formula, source, unit cell
"CuAl2 (I4/mcm, CuAl2 type)", experimental, "a = 6.062 Å, c = 4.89 Å"